{"formula": "SiO2 (α-quartz (low temperature))", "source": "measured", "unit cell": "a = 4.913 Å, c = 5.405 Å"}
{"formula": "AgGaGe5Se12 (orthorhombic)", "source": "measured", "unit cell": "a = 12.414 Å"}
{"formula": "BaSr2NpO6 (perovskite)", "source": "measured", "unit cell": "a = 8.735 Å"}
{"formula": "Ni(OH)1.5Br0.5 (C6 type (CdI2))", "source": "measured", "unit cell": "a = 3.18 Å, c = 5.8 Å"}